As measured, PbMoO4 (I41/a) is found to have a bulk modulus of 71 GPa.